Measurements on Au (ideal, residual resistivity subtracted, 273 K) yield a resistivity of 2 μΩ cm.
By experiment, one obtains for Cs (bcc, 293 K) a resistivity of 21 μΩ cm.
Measurements on PrB4 (298 K) yield a resistivity of 40 μΩ cm.
Measurements on TiN (film, ion-plated coating, 2-4 um thick) yield a resistivity of 60 μΩ cm.
Measurements on Pt0.442Rh0.558 (polycrystal, annealed, composition converted from wt%, 293 K) yield a resistivity of 18 μΩ cm.
By experiment, one obtains for Ni (bulk, 293 K) a resistivity of 6.8 μΩ cm.
Measurements on Li (Im-3m, bcc, 300 K) yield a resistivity of 9.4 μΩ cm.
Measurements on Pt0.908Ru0.092 yield a resistivity of 32 μΩ cm.